The valence and conduction bands of NiCr₂O₄ are separated by approximately 1.8 eV. EuO is a semiconductor whose band gap is around 1.12 eV.